[measured] Pb (approximate, specific gravity relative to water at 39 F): density = 11.34 g/cm³
[measured] CsI (Tl- or Na-doped phosphor): density = 4.51 g/cm³
[measured] SiO2 (amorphous, vitreous silica, unirradiated): density = 2.205 g/cm³
[measured] Se (α): density = 4.47 g/cm³
[measured] AmI3: density = 6.32 g/cm³
[measured] U0.986Cr0.014 (β-U, tetragonal, X-ray density, 993 K): density = 17.93 g/cm³
[measured] SbF3(NH3) (298 K): density = 3.302 g/cm³
[measured] Y0.5Pr1.5PbSi2S8 (trigonal, calculated from X-ray cell): density = 4.2076 g/cm³
[measured] U3O8 (orthorhombic): density = 8.38 g/cm³
[measured] Mn3Al2(SiO4)3 (spessartine garnet): density = 4.18 g/cm³
[measured] Ca3N2 (288 to 298 K): density = 2.63 g/cm³
[measured] MgCO3 (magnesite, specific gravity of mineral): density = 3 g/cm³
[measured] K0.803Tl0.197Al(SO4)2(H2O)12 (298.7 K): density = 1.864 g/cm³
[measured] CaCl2(H2O)6 (298 K): density = 1.7 g/cm³
[measured] XeO2F2 (orthorhombic, 298 K): density = 4.1 g/cm³
[measured] Mn (alpha, 293 K): density = 7.44 g/cm³